rhenium monosilicide
Band gap: 0 eV

VRe3
Band gap: 0 eV

Zr5Re24
Band gap: 0 eV

Re3B
Band gap: 0 eV